compound	density (experimental) [g/cm³]
NbS2 (hexagonal)	4.41
PuCrO3 (perovskite, from unit-cell volume)	9.727
MgCO3 (magnesite, approximate specific gravity of mineral, 298 K)	3
Al2SiO5 (andalusite)	3.18